Values from experiment

According to lab measurements, TbCu2Si2 (I4/mmm, ThCr2Si2 type) has a Néel temperature of 12.5 K.
In the laboratory, Ca3Fe2Ge3O12 (Ia-3d, garnet) shows a Néel temperature of 12.6 K.
According to lab measurements, Pu2S3 (α) has a Néel temperature of 7 K.
According to lab measurements, NiO has a Néel temperature of 524 K.
In the laboratory, La2CuO4 (Cmce, orthorhombic Cmca, stoichiometric, approximate) shows a Néel temperature of 310 K.
According to lab measurements, FeCl3 has a Néel temperature of 10 K.
According to lab measurements, CoI2 has a Néel temperature of 12 K.
According to lab measurements, HoCrO3 (Pnma, Cr sublattice) has a Néel temperature of 141 K.
In the laboratory, MnO shows a Néel temperature of 115 K.
In the laboratory, TiCl2 (P-3m1, CdI2 type) shows a Néel temperature of 85 K.
In the laboratory, CeAuSb2 (zero field) shows a Néel temperature of 6 K.
In the laboratory, Er (P63/mmc, cph, incommensurate) shows a Néel temperature of 85 K.
According to lab measurements, ZnFe2O4 (Fd-3m, normal spinel, approximate, bulk stable phase) has a Néel temperature of 10 K.
In the laboratory, Sm3Ga5O12 shows a Néel temperature of 0.967 K.
According to lab measurements, NdNi2B2C has a Néel temperature of 4.8 K.
In the laboratory, K2IrCl6 shows a Néel temperature of 3.1 K.